Measured properties

compound, source, refractive index
"LiMn0.4Fe0.6PO4 (at 589 nm, triphylite, greatest principal value)", measured, 1.7
InAs (at 291 nm), measured, 3.8
"HgS (at 671 nm, artificial vermilion, along c)", measured, 3.1
"CdTe (polycrystal, at 5000 nm, 298 K)", measured, 2.7
ZnO, measured, 2
"ThO2 (film, at 550 nm)", measured, 1.9
MgO (at 488 nm), measured, 1.7
InP (at 365 nm), measured, 3.2